composition & method & resistivity [μΩ cm] \\
\hline
Au (293.15 K) & experiment & 2.299 \\